Experimental results

formula	electron mobility (measured) [cm²/(V s)]
GaN (film, 4e+16 carriers per cm³, undoped 4 um MOVPE layer on sapphire, 200 A GaN nucleation layer, Hall, 300 K)	600
Ag2S	50